Experimental results

Researchers measured TlInSe2 (indirect) and found that its band gap is 1.21 eV.
Researchers measured ZnTe (0 K) and found that its band gap is 2.4 eV.
When CdTe (298 K) is measured, the band gap is 1.44 eV.
Researchers measured C (Fd-3m, film, diamond, high-quality CVD film) and found that its band gap is 5.45 eV.
When BaSnO3 (Pm-3m, cubic perovskite) is measured, the band gap is 3.1 eV.
When SiC (P63mc, 4H, undoped, 298 K) is measured, the band gap is 3.26 eV.
When Cu2O (direct, parity-forbidden transition, optical absorption, 4.2 K) is measured, the band gap is 2.17 eV.
Researchers measured InP (direct, 300 K) and found that its band gap is 1.26 eV.
When BiOI (indirect) is measured, the band gap is 1.76 eV.
Researchers measured CdTe (F-43m, sphalerite) and found that its band gap is 1.45 eV.
Researchers measured GaSb (F-43m, zincblende, low (cryogenic) temperature) and found that its band gap is 0.81 eV.
Researchers measured BN (F-43m, zincblende, 300 K) and found that its band gap is 6.4 eV.
When AlP (indirect, 300 K) is measured, the band gap is 2.49 eV.
Researchers measured Ti2O3 (indirect, approximate value, 298 K) and found that its band gap is 0.15 eV.
Researchers measured CuCl (γ, cubic, direct, at low temperature) and found that its band gap is 3.4 eV.
Researchers measured PbGa2GeS6 and found that its band gap is 2.37 eV.